Laboratory data

formula, source, bond length [Å]
"C (graphite, for C-C)", experimental, 1.418